| formula | resistivity [μΩ cm], measured |
|---|---|
| TaSi2 (film, polycrystalline PECVD film, annealed) | 50 |
| Au0.188Pd0.812 (300 K) | 21.72 |
| Al90Mn10 (quasicrystal, 300 K) | 150 |
| Mg (in the basal plane, 500 K) | 8.09 |
| Ti (298 K) | 47.8 |
| Al3Mg2 (β, high residual resistivity, 33.2 uohm cm at 4 K, along [100], 300 K) | 35.5 |
| Ti15Zr15Nb35Ta35 (bcc, 298 K) | 25 |
| Ag (polycrystal, conductivity, >99% pure, annealed, 298 K) | 1.79 |
| In0.22Pb0.78 (298 K) | 30.98 |
| Cd (hexagonal, along c, 293 K) | 8.3 |
| Cd (printed as electrical conductivity, 293 K) | 7.3 |
| K (291 K) | 7.1 |
| Mn (I-43m, α, 293 K) | 160 |
| Ag (1000 K) | 6.27 |
| Pu (γ, 548 K) | 107 |
| Cu (hard-drawn conductor wire) | 1.777 |